In the laboratory, NaAl11O17 (P63/mmc, β-Al2O3) shows a melting point of 2000 °C.
According to lab measurements, Sb2O3 has a melting point of 650 °C.
In the laboratory, Al2O3 (R-3c, α, corundum) shows a melting point of 2054 °C.
According to lab measurements, Au0.85Ni0.15 has a melting point of 995 °C.
According to lab measurements, MnSb has a melting point of 840 °C.
In the laboratory, Ca3MgSi2O8 (merwinite, incongruent) shows a melting point of 1580 °C.
According to lab measurements, Au0.451Ag0.549 has a melting point of 1005 °C.
According to lab measurements, Fe2SiO4 has a melting point of 1198 °C.
According to lab measurements, SbI3 has a melting point of 176 °C.
According to lab measurements, U2Ga3 (face-centered orthorhombic, incongruent, peritectic decomposition) has a melting point of 1260 °C.
In the laboratory, LiIO3 shows a melting point of 450 °C.
According to lab measurements, CoGa3 (incongruent) has a melting point of 855 °C.
In the laboratory, Al4SiC4 (congruent, approximate) shows a melting point of 2080 °C.
In the laboratory, Lu2S3 (R-3c, ε, Al2O3 structure) shows a melting point of 1850 °C.
In the laboratory, Al2S3 (hexagonal) shows a melting point of 1118 °C.
In the laboratory, W2C shows a melting point of 2877 °C.
In the laboratory, Pb5S2I6 (incongruent (peritectic)) shows a melting point of 418 °C.
In the laboratory, PuF4 (β-ZrF4 type) shows a melting point of 1037 °C.
According to lab measurements, Mn2SiO4 (olivine) has a melting point of 1345 °C.
In the laboratory, Na3AlF6 (approximate) shows a melting point of 1009 °C.
In the laboratory, S (orthorhombic, rapidly heated, metastable melting) shows a melting point of 112.8 °C.
In the laboratory, Hf (β) shows a melting point of 2233 °C.
In the laboratory, I2 shows a melting point of 114.2 °C.
According to lab measurements, V5Si3 (tetragonal) has a melting point of 2010 °C.